[measured] Bi1.2Pb0.8Sr2Y0.6Ca0.4Cu2O8 (Pnna, 2212-type, modulation-free, shortest, to O1, for Sr-O): bond length = 2.61 Å
[measured] Al2Si4O10(OH)2 (P-1, pyrophyllite, mean of six, for Al-O): bond length = 1.912 Å